Values from experiment

composition, source, heat capacity [J/(mol K)]
"C (graphite, mean over 20-100 C, 293 to 373 K)", experimental, 9.7
Ho (298 K), experimental, 26
S, experimental, 25
"PbSe (cubic, 298 K)", experimental, 50